{"formula": "(ZrO2)0.8792(Y2O3)0.1208 (cubic, 293 K)", "source": "measured", "elastic constant C11 [GPa]": 405.1}